For Ir₄Si₁₀Y₅, the band gap is zero.

The valence and conduction bands of BaSi₂ are separated by 1.3 eV.

The band gap of CaAlSiN₃ is about 4.91 eV.

The conduction band of Ba₃Si₆O₁₂N₂ lies about 5.25 eV above its valence band.